composition	reflectance (experimental) [%]
NiAs3 (Im-3, chloanthite, green light)	58
Pb3As4S9 (P-1, at 640 nm, baumhauerite, R1, polarised, anisotropic section)	32
Co (at 2250 nm)	76
Au (film, at 950 nm)	98
Ni3Bi2S2 (at 589 nm, parkerite, in air, polished section, minimum (Rp) vibration direction)	45
Fe (at 1500 nm)	65
Ag (at 1240 nm)	99
Pd2As (P2/m, at 580 nm, palladoarsenide, R1, polished section)	54
Pb9As13S28 (P21, at 640 nm, liveingite, R1, minimum for polarised light)	32
NiAs (P63/mmc, niccolite, visible light, along c)	52
ZnCO3 (at 5000 nm, smithsonite)	2
Ta (at 1600 nm)	88
FeTe2 (Pnnm, at 640 nm, frohbergite, R1, lower of bireflectance pair)	53
Cu (film, at 1060 nm, evaporated film, 298 K)	98
Au (film, at 450 nm)	40
AgHgAsS3 (C2/c, at 700 nm, laffittite, R1, lower of two polarisations)	26